By experiment, one obtains for Si (amorphous, formed by ion implantation, 1-2 at.% H, for H) an activation energy of diffusion of 2.3 eV.
Measurements on GaAs (for Cd) yield an activation energy of diffusion of 2.5 eV.
Measurements on Si (interstitial diffusion, for K) yield an activation energy of diffusion of 0.76 eV.
Measurements on GaAs (for As, 700 to 1250 K) yield an activation energy of diffusion of 3.2 eV.
Measurements on Au0.51Zn0.49 (β', for Au, 701 to 923 K) yield an activation energy of diffusion of 1.4 eV.
By experiment, one obtains for InSb (low concentration limit, for Cd, 523 to 773 K) an activation energy of diffusion of 1.1 eV.
By experiment, one obtains for Al2O3 (oxygen pressure 0.02 atm, for O, 1773 to 2053 K) an activation energy of diffusion of 6.6 eV.
Measurements on Cu (fcc, self-diffusion, approximate value, for Cu) yield an activation energy of diffusion of 2.1 eV.